Values from experiment

composition & method & linear thermal expansion coefficient [10⁻⁶/K] \\
\hline
Al2O3 (ruby, Cr-doped laser crystal) & experiment & 5.8 \\
Gd0.8Sr0.2Co0.9Mn0.1O3 (approximate value) & experiment & 24 \\
Fe2TiO5 (along b) & experiment & 16.3 \\
CaCO3 (aragonite, along b, 298 K) & experiment & 16.45 \\
Be3Al2Si6O18 (beryl, along c, 298 to 1073 K) & experiment & -2.9 \\
Ni (Fm-3m, fcc, about 99.8% pure, vacuum-melted, 298 to 373 K) & experiment & 13.3 \\
Zr (hcp, 293 to 313 K) & experiment & 5.85 \\
Mg0.9Fe0.1SiO3 (perovskite, along c, 100 to 250 K) & experiment & 4.5 \\
Fe3C (along b, 86 to 303 K) & experiment & 1.4 \\
SiO2 (cristobalite, mean linear, range spans α-β transition, 293 to 573 K) & experiment & 50 \\
KY3F10 (Fm-3m, cubic, 300 K) & experiment & 14.5 \\
Ba5Zr16P22Si2O96 (NZP type, along c, 298 to 1173 K) & experiment & 1.28 \\
NH4H2AsO4 (along c, 223 to 323 K) & experiment & 5.8 \\
SiC (P63mc, 6H, in the basal plane, 273 to 696 K) & experiment & 4.2 \\
Be17Ta2 (provisional recommended values, ±10%, 700 K) & experiment & 14.2 \\
YBa2Cu3O6.95 (along b, 150 to 300 K) & experiment & 9.2 \\
BaTh(VO4)2 (monoclinic, along b, 573 K) & experiment & 7.5 \\
Si (220 K) & experiment & 1.7 \\
Al2O3 (ceramic, 99 wt% Al2O3 ceramic, 298 to 573 K) & experiment & 6.8 \\
Nb2O5 (from lattice parameter fit, monoclinic cell, along a, 298 to 1073 K) & experiment & 5.6328 \\
Bi (100 K) & experiment & 11.9 \\
Ag3SbS3 (pyrargyrite, along c, 313 K) & experiment & 0.91 \\
Mg2Al4Si5O18 (cordierite, 273 to 1473 K) & experiment & 2.8 \\
Ni3P (300 to 1073 K) & experiment & 12.65 \\
Mg (P63/mmc, hcp, along c, 280 K) & experiment & 26.8 \\
ZrB2 (P6/mmm, AlB2 type, 298 to 1273 K) & experiment & 6.57 \\
Ca0.9Sr0.1F2 (Fm-3m, powder, fluorite, 573 K) & experiment & 19.61 \\
La0.9Sr0.1Ga0.8Mg0.2O3 (ceramic, low-temperature range, limits not stated; oxygen-deficient (O3-delta)) & experiment & 10 \\
BaTiO3 (273 to 323 K) & experiment & 6 \\
Mn2SiO4 (tephroite, along a, 300 K) & experiment & 5.8 \\
Lu (along a, 77.2 K) & experiment & 6.03 \\
Al2O3 (alumina substrate) & experiment & 6.7 \\